[measured] Pt (heat of sublimation at 0 K, 0 K): cohesive energy = 555 kJ/mol